Laboratory data

[lab-measured] Cd (hcp, self-diffusion, for Cd, along c): diffusion prefactor D0 = 0.05 cm²/s
[lab-measured] Pb (Fm-3m, fcc, for Pb): diffusion prefactor D0 = 1.27 cm²/s
[lab-measured] Al (for Mg): diffusion prefactor D0 = 0.12 cm²/s
[lab-measured] Ti (β (bcc), for Be, 1188 to 1573 K): diffusion prefactor D0 = 0.8 cm²/s
[lab-measured] Sn (for Hg, in the basal plane, 447 to 499 K): diffusion prefactor D0 = 30 cm²/s
[lab-measured] Cu0.747Zn0.253 (chemical interdiffusion, for Zn, 1043 to 1193 K): diffusion prefactor D0 = 0.032 cm²/s
[lab-measured] Na (self-diffusion, for Na): diffusion prefactor D0 = 0.145 cm²/s
[lab-measured] Zr (β, chemical diffusion, for H, 1143 to 1373 K): diffusion prefactor D0 = 0.00737 cm²/s
[lab-measured] KAl2(AlSi3O10)(OH)2 (muscovite, hydrothermal, plane sheet model, for Ar, 873 to 973 K): diffusion prefactor D0 = 6e-07 cm²/s
[lab-measured] GaAs (film, value at n = ni; D scales as (n/ni)^2, n-type, for Si): diffusion prefactor D0 = 60.1 cm²/s
[lab-measured] ZnFe2O4 (for Fe): diffusion prefactor D0 = 850 cm²/s
[lab-measured] Si0.76Ge0.24 (film, relaxed MBE layer, for B, 1073 to 1198 K): diffusion prefactor D0 = 0.057 cm²/s
[lab-measured] LiNbO3 (congruent composition, 48.6 mol% Li2O, for Ti): diffusion prefactor D0 = 0.00025 cm²/s
[lab-measured] Ge (Fd-3m, diamond, intrinsic, for Ge, 1039 to 1201 K): diffusion prefactor D0 = 7.8 cm²/s
[lab-measured] InSb (for Cu, 623 to 773 K): diffusion prefactor D0 = 0.0009 cm²/s
[lab-measured] Li (polycrystal, purity listed as 92.5%, for Cd, 353 to 447 K): diffusion prefactor D0 = 2.35 cm²/s
[lab-measured] C (graphite, for Ni, in the basal plane, 813 to 1193 K): diffusion prefactor D0 = 102 cm²/s
[lab-measured] Si (for Co): diffusion prefactor D0 = 0.0009 cm²/s
[lab-measured] Zr (Im-3m, polycrystal, β, for C, 1373 to 1873 K): diffusion prefactor D0 = 0.0357 cm²/s
[lab-measured] Fe (ferrite, for Al): diffusion prefactor D0 = 5.9 cm²/s
[lab-measured] Zn (dilute, for Hg, in the basal plane, 533 to 685 K): diffusion prefactor D0 = 0.073 cm²/s
[lab-measured] Pd (for H): diffusion prefactor D0 = 0.0061 cm²/s
[lab-measured] In0.44Pd0.56 (polycrystal, for In, 1039 to 1473 K): diffusion prefactor D0 = 0.14 cm²/s
[lab-measured] Ti (Im-3m, β (bcc), low-temperature range of non-Arrhenius data, for Mn, 1173 to 1523 K): diffusion prefactor D0 = 0.0061 cm²/s
[lab-measured] Pd (fcc, self-diffusion, for Pd): diffusion prefactor D0 = 0.21 cm²/s
[lab-measured] Ca (Im-3m, bcc, for C, 773 to 1073 K): diffusion prefactor D0 = 0.0027 cm²/s
[lab-measured] Ni (for Co, 1427 to 1646 K): diffusion prefactor D0 = 1.11 cm²/s
[lab-measured] Ni62Sn38 (P63/mmc, B8_2, for Ni, in the basal plane): diffusion prefactor D0 = 0.61 cm²/s
[lab-measured] W (for Ta, 1578 to 2648 K): diffusion prefactor D0 = 3.1 cm²/s
[lab-measured] Fe (α, paramagnetic-state value, magnetic effect separated, for Fe): diffusion prefactor D0 = 2.76 cm²/s
[lab-measured] Au (chemical diffusion, dilute, for H, 773 to 1213 K): diffusion prefactor D0 = 0.00056 cm²/s
[lab-measured] CdTe (for Cu, 523 to 653 K): diffusion prefactor D0 = 0.000957 cm²/s